Reported measurements

formula, source, Young's modulus [GPa]
"TiB2 (ceramic, approximate, TiB2-based ceramics)", measured, 560